Q: What bond length has been measured for CaMg(CO3)2 (R-3, dolomite, for Mg-O)?
A: 2.1 Å.

Q: What bond length has been measured for KSbF3NO3 (Pbca, orthorhombic, shortest of three, for Sb-F)?
A: 1.9 Å.

Task: give the experimental result for Na3AsO3S(H2O)7 (for As-S).
Answer: bond length 2.1 Å

Task: give the experimental result for Dy (to 6 neighbours in adjacent layers, for Dy-Dy, 298 K).
Answer: bond length 3.5 Å